Experimental results

Be2C (1493 K) by measurement -> thermal conductivity 16 W/(m K)
Bi2Te3 (film, 1.5 at% Ni-doped, electrodeposited, fine-grained) by measurement -> thermal conductivity 0.56 W/(m K)
SrTiO3 (cubic, 250 K) by measurement -> thermal conductivity 12 W/(m K)
Cd (293 K) by measurement -> thermal conductivity 94 W/(m K)
Tb (along c, 80 K) by measurement -> thermal conductivity 19 W/(m K)
Be (300 K) by measurement -> thermal conductivity 200 W/(m K)
MgO (1000 K) by measurement -> thermal conductivity 13 W/(m K)
SiO2 (amorphous, 1503 K) by measurement -> thermal conductivity 1.9 W/(m K)
La2Zr2O7 (pyrochlore, 1723 K) by measurement -> thermal conductivity 1.1 W/(m K)
Au (900 K) by measurement -> thermal conductivity 273 W/(m K)
Au (Fm-3m, fcc, 273 K) by measurement -> thermal conductivity 314 W/(m K)
Pt (polycrystal, annealed, 523 K) by measurement -> thermal conductivity 72 W/(m K)
Sc2O3 (Ia-3, bixbyite, undoped, 298 K) by measurement -> thermal conductivity 16 W/(m K)
FeTiO3 (R-3, ilmenite, approximate value, 298 K) by measurement -> thermal conductivity 2.8 W/(m K)
Mg2SiO4 (forsterite, 0% porosity, 373 K) by measurement -> thermal conductivity 5.2 W/(m K)
Ag0.81In0.14Cd0.05 (15 mass% In, 5 mass% Cd, 473 K) by measurement -> thermal conductivity 70 W/(m K)
Pb3Bi2S6 (lattice part, n-type, 720 K) by measurement -> thermal conductivity 0.6 W/(m K)
Al2O3 (R-3c, corundum, in the basal plane, 298 K) by measurement -> thermal conductivity 31 W/(m K)
Na0.04Ca0.96Al1.96Si2.04O8 (polycrystal, plagioclase, 298 K) by measurement -> thermal conductivity 1.7 W/(m K)
Lu2O3 (Ia-3, bixbyite, undoped, 298 K) by measurement -> thermal conductivity 12 W/(m K)
Si80Ge20P2 (polycrystal, n-type, nanograined, ball-milled and hot-pressed, 298 K) by measurement -> thermal conductivity 2.5 W/(m K)
Zn (typical value, moderate temperatures) by measurement -> thermal conductivity 116 W/(m K)
Ga2Te3 (polycrystal, defect zinc-blende, approximate, sintered pellet with in-plane vacancies, nearly temperature independent) by measurement -> thermal conductivity 0.5 W/(m K)
C (Fd-3m, diamond, type IIa natural diamond, 298 K) by measurement -> thermal conductivity 2000 W/(m K)